CsZnHoTe₃ exhibits a band gap of 2.12 eV.

The valence and conduction bands of Ag₂SnTe₃ are separated by 0.08 eV.

CuTe₂I has a 1.2 eV band gap.

LaTe is a metal, with no band gap.